Experimental results

formula	unit cell (lab-measured)
Cu (Fm-3m, fcc, 293 K)	a = 3.608 Å
Cu0.5NdTe2 (orthorhombic)	a = 7.61 Å, b = 8.39 Å
TaC (face-centred cubic)	a = 4.445 Å
MnSe (hexagonal, disordered low-temperature modification, disordered stacking modification, 82 K)	a = 3.833 Å, c = 18.88 Å
NaBe(OH)Si3O7 (eudidymite)	a = 12.62 Å, b = 7.37 Å, c = 13.99 Å
Tl2Ba2Ca3Cu4O12 (I4/mmm, tetragonal)	c = 42.07 Å
Cr0.76Zr0.05S (hexagonal Cr1-xS type)	a = 3.45 Å, c = 5.78 Å
B2O3	a = 7.803 Å, b = 4.613 Å, c = 4.129 Å
CoGa3 (P-4n2, IrIn3 type)	a = 6.26 Å, c = 6.48 Å
Li2Se (Fm-3m, antifluorite)	a = 6.002 Å
CeGeO4 (I41/a, scheelite)	a = 5.045 Å, c = 11.167 Å
GaAs (298 K)	a = 5.64 Å
Mg0.4Al2.4O4 (Fd-3m, spinel)	a = 7.984 Å
InTeCl (monoclinic)	a = 7.42 Å
Co3Sn2S2 (rhombohedral, 300 K)	c = 13.19 Å
PtO (tetragonal, PtS type)	a = 3.046 Å, c = 5.348 Å
ZrO2 (tetragonal, face-centred fluorite-type cell)	a = 5.11 Å
CaPb3Al2Si10O27(H2O)3 (P-31c, wickenburgite)	a = 8.56 Å, c = 20.19 Å
Na2SnO3 (β)	a = 5.5 Å, b = 9.53 Å, c = 10.99 Å
CaCe2(CO3)3F2 (R3, parisite, natural mineral with mixed rare earths, ordered structure)	a = 7.176 Å, c = 84.11 Å
BiCrO3 (pseudo-triclinic perovskite, pseudo-triclinic perovskite subcell)	a = 3.906 Å, b = 3.87 Å, c = 3.906 Å
(PbS)1.12VS2 (misfit layer, PbS sublattice of misfit compound)	a = 5.728 Å, b = 5.789 Å, c = 23.939 Å
MgGd2Mg2(GeO4)3 (Ia-3d, garnet)	a = 12.31 Å
SiU3 (tI16)	a = 6.029 Å, c = 8.696 Å